| composition | refractive index, measured |
|---|---|
| ZnFe2O4 (Fd-3m, at 589 nm, franklinite) | 2.4 |
| CaMnMg2(H2O)8Fe2(OH)2(PO4)4 (P2/c, at 589 nm, jahnsite, least principal value) | 1.6 |
| CaPt(CN)4(H2O)5 (at 589 nm, middle principal value, 298 K) | 1.6 |
| ZrSi2 (film, at 619.9 nm, polycrystalline film) | 3.7 |
| BeAlSiO4(OH) (at 589 nm, euclase, least principal value) | 1.7 |
| SiO2 (amorphous, silica glass) | 1.5 |
| Ca10(PO4)6(OH)2 (at 589 nm, hydroxyapatite, synthetic, along c) | 1.6 |
| CaMoO4 (at 589 nm, powellite, along c) | 2 |
| KReO4 (at 589 nm, in the basal plane) | 1.6 |
| Na2SiO3(H2O)9 (at 589 nm, orthorhombic, greatest principal value) | 1.5 |
| Na0.33Al1.67Mg0.33Si4O10(OH)2 (powder, at 589 nm, montmorillonite, 293 K) | 1.6 |
| Al2SiO4F2 (at 589 nm, topaz) | 1.6 |
| LiNbO3 (R3c, at 1600 nm, 0.5 wt% MgO added, in the basal plane, 353 K) | 2.2 |
| B2O3 (amorphous, at 589 nm) | 1.5 |
| MnSO4(H2O)5 (at 589 nm, jokokuite, middle principal value) | 1.5 |
| Na2AlSi3O8(OH) (at 589 nm, ussingite, greatest principal value) | 1.5 |
| AlF3 (R32, at 589 nm, D0_14 type, in the basal plane) | 1.4 |
| Rb4CaV10O28(H2O)11 (at 589 nm, greatest principal value) | 1.9 |
| Fe2TeO6(H2O)3 (at 589 nm, cuzticite, in the basal plane) | 2.1 |
| Mg(OH)2 (at 589 nm, brucite, single listed index) | 1.6 |
| Ba4.78Na1.22Nb9.22Ti0.78O30 (along c, 298 K) | 2.3 |
| ZnSiAs2 (I-42d, at 10600 nm, chalcopyrite) | 3.2 |
| LuPO4 (at 589 nm, along c) | 1.9 |
| CsLu(SO4)2(H2O)4 (P21/c, at 665 nm, middle principal value) | 1.5 |
| SiC (F-43m, at 616 nm, 3C) | 2.6 |
| Cu(UO2)2(PO4)2(H2O)12 (at 589 nm, torbernite, along c) | 1.6 |
| ThB2O5 (C2/m, at 589.3 nm, monoclinic, greatest principal value, 298 K) | 1.8 |
| ZnS (cubic (-43m)) | 2.4 |
| LiTaO3 (at 632.8 nm, near-stoichiometric Li/Ta=0.992, along c) | 2.2 |
| KNbO3 (at 1064.2 nm, least principal value) | 2.1 |
| NaCa2Al2(PO4)2F4(OH)(H2O)2 (P21/m, at 589 nm, morinite, greatest principal value) | 1.6 |
| Ca4Al2O6(SO4)(H2O)12 (at 589 nm, monosulphate, along c) | 1.5 |